Measurements on NaBSi3O8 (P-1, at 589 nm, reedmergnerite, middle principal value) yield a refractive index of 1.565.
Measurements on KIO2F2 (at 1060 nm, along b, 298 K) yield a refractive index of 1.594.
Measurements on NdPO4 (P21/c, at 589 nm, monazite, natural mineral, greatest principal value) yield a refractive index of 1.86.
By experiment, one obtains for Al (at 633 nm) a refractive index of 1.51.
Measurements on BaSO4 (Pnma, at 589 nm, baryte, greatest principal value, 220 K) yield a refractive index of 1.6496.
By experiment, one obtains for LiAlOHPO4 (at 589 nm, least principal value) a refractive index of 1.6211.
By experiment, one obtains for Zn4Si2O7(OH)2(H2O) (at 589 nm, hemimorphite, yellow light, middle principal value) a refractive index of 1.618.
Measurements on CdS (at 1500 nm, along c, 293 K) yield a refractive index of 2.312.
Measurements on GaP (at the photon energy of the band gap, 298 K) yield a refractive index of 3.452.
Measurements on S (Fddd, at 535 nm, α, middle principal value) yield a refractive index of 2.0586.
Measurements on Ag (at 589 nm) yield a refractive index of 0.15.
By experiment, one obtains for La2(SO4)3(H2O)9 (at 589 nm, greatest principal value) a refractive index of 1.569.